Values from experiment

According to lab measurements, Ti (Im-3m, β, for Fe, 1673 to 1923 K) has an activation energy of diffusion of 38 kcal/mol.
According to lab measurements, Nb0.05Zr0.95 (polycrystal, for Nb, 1473 to 1773 K) has an activation energy of diffusion of 50 kcal/mol.
According to lab measurements, Al (polycrystal, for Co, 673 to 913 K) has an activation energy of diffusion of 41.63 kcal/mol.
In the laboratory, Pb (chemical diffusion, 0-0.12 at% Ag, for Ag, 493 to 558 K) shows an activation energy of diffusion of 15.2 kcal/mol.
According to lab measurements, Au0.51Cd0.49 (for Au, 713 to 823 K) has an activation energy of diffusion of 30 kcal/mol.
In the laboratory, Ag0.502Mg0.498 (Pm-3m, B2, for Ag, 773 to 973 K) shows an activation energy of diffusion of 40.6 kcal/mol.
In the laboratory, Ni (0.7 at.% Al, for Al, 1372 to 1553 K) shows an activation energy of diffusion of 64 kcal/mol.
In the laboratory, Ti0.9Nb0.1 (for Nb, 1073 to 1523 K) shows an activation energy of diffusion of 36.1 kcal/mol.
According to lab measurements, CoO (polycrystal, for Co, 1073 to 1623 K) has an activation energy of diffusion of 34.5 kcal/mol.
In the laboratory, NaCl (low-temperature branch, for Na, 663 to 823 K) shows an activation energy of diffusion of 17.7 kcal/mol.
According to lab measurements, Au0.8Ni0.2 (polycrystal, for Au) has an activation energy of diffusion of 40.2 kcal/mol.
According to lab measurements, Ti (polycrystal, beta, high-energy term of two-exponential fit, for P, 1223 to 1873 K) has an activation energy of diffusion of 56.5 kcal/mol.
According to lab measurements, Ag0.97Ge0.03 (polycrystal, for Ag, 973 to 1123 K) has an activation energy of diffusion of 45.3 kcal/mol.
In the laboratory, Ti (polycrystal, β, for Ti, 1173 to 1853 K) shows an activation energy of diffusion of 36.5 kcal/mol.
According to lab measurements, U (β, tetragonal, for U, 973 to 1028 K) has an activation energy of diffusion of 42 kcal/mol.
In the laboratory, Sn (for Sn, in the basal plane, 433 to 499 K) shows an activation energy of diffusion of 25.1 kcal/mol.
In the laboratory, Ge (chemical diffusion, for He, 1068 to 1145 K) shows an activation energy of diffusion of 16 kcal/mol.
According to lab measurements, Hf (polycrystal, β, 97.9% purity, for Hf, 2068 to 2268 K) has an activation energy of diffusion of 38.7 kcal/mol.
In the laboratory, Mg (for Cd, in the basal plane, 733 to 898 K) shows an activation energy of diffusion of 31.7 kcal/mol.
According to lab measurements, Mo (supersaturated solid solution, for N, 1773 to 2273 K) has an activation energy of diffusion of 27.6 kcal/mol.
In the laboratory, Ni0.9276Ti0.0724 (polycrystal, for Ni, 1202 to 1501 K) shows an activation energy of diffusion of 66.2 kcal/mol.
In the laboratory, Ta (for N, 323 to 2273 K) shows an activation energy of diffusion of 39.8 kcal/mol.
According to lab measurements, Ti (polycrystal, β, second of two Arrhenius terms, for Fe, 1173 to 1873 K) has an activation energy of diffusion of 55 kcal/mol.
In the laboratory, Zn0.997Cu0.003 (for Zn, along c) shows an activation energy of diffusion of 19 kcal/mol.
In the laboratory, Cu (for Fe, 1103 to 1347 K) shows an activation energy of diffusion of 51.8 kcal/mol.
In the laboratory, Pb (for Sn, 513 to 598 K) shows an activation energy of diffusion of 23.75 kcal/mol.
In the laboratory, AgAl11O17 (P63/mmc, β-alumina, for Ag, in the basal plane, 298 to 673 K) shows an activation energy of diffusion of 4.05 kcal/mol.
In the laboratory, Zn (P63/mmc, hcp, for Zn, in the basal plane, 513 to 691 K) shows an activation energy of diffusion of 23 kcal/mol.
According to lab measurements, Mg (for Mg, along c, 773 to 903 K) has an activation energy of diffusion of 33.2 kcal/mol.
According to lab measurements, Pt (for Fe, 1373 to 1673 K) has an activation energy of diffusion of 58.2 kcal/mol.
In the laboratory, Au (for Hg) shows an activation energy of diffusion of 37 kcal/mol.
According to lab measurements, Al (polycrystal, for Sn, 673 to 873 K) has an activation energy of diffusion of 28.5 kcal/mol.